- ZnSe: cohesive energy (measured) 124.5 kcal/mol
- CaO (298 K): cohesive energy (measured) 258 kcal/mol
- Se (tabulated as atomization energy of the element): cohesive energy (measured) 54.3 kcal/mol
- Tm (atomization enthalpy at 298 K, 298 K): cohesive energy (measured) 58.3 kcal/mol
- Y (0 K): cohesive energy (measured) 101.2 kcal/mol
- Rh (heat of vaporization to atoms): cohesive energy (measured) 138 kcal/mol
- Am (enthalpy of vaporization of the solid at 298 K, 298 K): cohesive energy (measured) 67.9 kcal/mol
- Pt (fcc, heat of sublimation): cohesive energy (measured) 135 kcal/mol